Experimental results

formula	Debye temperature (measured) [K]
Ga	317